Li₂CdGeSe₄ has a bandgap of 2.5 eV.

Lithium metagermanate (Li₂GeO₃) has a 6.0 eV bandgap.

E_g(Li₂ZnGeS₄) = 4.07 eV.

Li₂ZnSiS₄'s bandgap is 3.9 eV.